| formula | unit cell, measured |
|---|---|
| ErNiB4 (I4/mmm, 298 K) | a = 7.505 Å, c = 8.496 Å |
| PuVO3 (orthorhombic) | a = 5.48 Å, b = 5.61 Å, c = 7.78 Å |
| Ta0.90Mn0.10N0.84 (hexagonal) | a = 3.057 Å, c = 2.819 Å |
| Ca2Gd8(SiO4)6O2 (P63/m, apatite) | a = 9.39 Å, c = 6.87 Å |
| ZnS | a = 5.4 Å |
| Fe2O3 (γ (maghemite)) | a = 8.33 Å |
| Ru0.5Pd0.5Sb3 (Im-3, skutterudite) | a = 9.296 Å |
| PbTeO3 (monoclinic) | a = 26.73 Å, b = 4.6 Å, c = 18.06 Å |
| Na5AgGe2S7 (monoclinic) | a = 9.146 Å, b = 10.261 Å, c = 14.863 Å |
| BiFe0.98Mn0.02O3 (R3c, film, hexagonal axes, nominal composition, coexisting with Pnma phase) | a = 5.59 Å, c = 13.7 Å |
| CuGe2P3 (ZnS type, cubic) | a = 5.375 Å |
| Cs3BAs2 (monoclinic) | a = 10.069 Å, b = 9.866 Å, c = 10.171 Å |
| GaN (P63mc, wurtzite, 298 K) | a = 3.19 Å, c = 5.189 Å |
| Sm3B3N6 (trigonal) | a = 11.952 Å |
| (NH4)2PtCl4 (P4/mmm, tetragonal) | a = 7.148 Å, c = 4.319 Å |
| Ag8GeS6 (orthorhombic) | a = 15.129 Å, b = 7.456 Å, c = 10.553 Å |
| TiO2 (brookite, 898 K) | a = 9.211 Å, b = 5.472 Å, c = 5.171 Å |
| Bi4TeS2 (R3m) | a = 4.24 Å, c = 39.7 Å |
| Na5Al3(AsO3(OH))4(AsO2(OH)2)2(SO4)2(H2O)4 (juansilvaite) | a = 18.177 Å, b = 8.629 Å, c = 18.514 Å |
| Fe5Si3 (P63/mcm, powder, hexagonal P6_3/mcm, 298 K) | a = 6.752 Å, c = 4.74 Å |
| Y0.41Th0.59B6 (cubic) | a = 4.105 Å |
| La1.85Sr0.15CuO4 (powder, minor phase in two-phase sample, composition estimated from lattice parameters) | a = 3.775 Å, c = 13.223 Å |
| CaZr(PO4)2 (orthorhombic) | a = 14.488 Å, b = 6.721 Å, c = 6.235 Å |
| Pr2O3 (P-3m1, A-type hexagonal, along c) | c = 5.996 Å |
| Co(OH)2 (CdI2 type) | a = 3.179 Å, c = 4.609 Å |
| Ag (Fm-3m, fcc, printed as angstrom, probably old kX scale, 293 K) | a = 4.077 Å |
| Zr3AlC2 (P63/mmc, 312 MAX phase) | a = 3.333 Å |
| Ti (Im-3m, β (bcc), above 900 °C) | a = 3.307 Å |
| MoB2 (P6/mmm, AlB2 type) | c = 3.1 Å |
| Gd5Fe2B6 (R-3m, 298 K) | a = 5.424 Å, c = 23.44 Å |
| BaPd(CN)4(H2O)4 (monoclinic cell) | a = 11.98 Å, b = 13.83 Å, c = 6.73 Å |
| Cr2O3 (R-3c, corundum, 298 K) | c = 13.599 Å |